Reported measurements

[experimental] Al (for Ga, 680 to 926 K): diffusion prefactor D0 = 0.49 cm²/s
[experimental] Fe (Im-3m, α (bcc), for W): diffusion prefactor D0 = 380 cm²/s
[experimental] Ti (Im-3m, β, below about 1200 C, for Nb): diffusion prefactor D0 = 0.0013 cm²/s
[experimental] Fe (fcc, for Fe): diffusion prefactor D0 = 0.49 cm²/s
[experimental] Ca (Im-3m, bcc, for Ca, 773 to 1073 K): diffusion prefactor D0 = 8.3 cm²/s
[experimental] Ti (β, high dilution, for O): diffusion prefactor D0 = 0.083 cm²/s
[experimental] Co (for C): diffusion prefactor D0 = 0.21 cm²/s
[experimental] Ge (for Ge): diffusion prefactor D0 = 81 cm²/s
[experimental] Na (Im-3m, bcc, for Na): diffusion prefactor D0 = 0.2 cm²/s
[experimental] Nb (up to 300 °C, for N): diffusion prefactor D0 = 0.0072 cm²/s
[experimental] Si (intrinsic, neutral-vacancy component, for P): diffusion prefactor D0 = 3.85 cm²/s
[experimental] RbCl (intermediate-temperature region, for Kr, 470 to 581 K): diffusion prefactor D0 = 1.4e+10 cm²/s
[experimental] Si (interstitial Cu, intrinsic diffusion without ion pairing, for Cu): diffusion prefactor D0 = 0.0003 cm²/s
[experimental] ZrC0.97 (for C, 2500 to 3100 K): diffusion prefactor D0 = 14.1 cm²/s
[experimental] Fe (γ, for H, 1184 to 1667 K): diffusion prefactor D0 = 0.01 cm²/s
[experimental] Co0.699Ni0.301 (for Ni, 1321 to 1519 K): diffusion prefactor D0 = 0.67 cm²/s